[lab-measured] TbP (above 8 K, for Tb): effective paramagnetic moment = 9.2 μB
[lab-measured] (Nd0.9Sm0.1)0.45Sr0.55MnO3 (average per rare-earth ion (Nd and Sm), large-moment state above metamagnetic transition, Mn canting contribution subtracted, for Nd): effective paramagnetic moment = 3.53 μB
[lab-measured] Rb2MoCl6 (for Mo, 298 K): effective paramagnetic moment = 2.24 μB
[lab-measured] UN (modified Curie-Weiss fit with temperature-independent term, data to 1000 K, for U): effective paramagnetic moment = 2.06 μB
[lab-measured] ErCu2Si2 (I4/mmm, ThCr2Si2 type, for Er, 150 to 300 K): effective paramagnetic moment = 9.49 μB
[lab-measured] Rb2VF6 (room temperature value, for V, 298 K): effective paramagnetic moment = 1.99 μB
[lab-measured] Tm2O3 (for Tm, 80 to 980 K): effective paramagnetic moment = 7.56 μB
[lab-measured] CeS2 (for Ce, 298 K): effective paramagnetic moment = 2.34 μB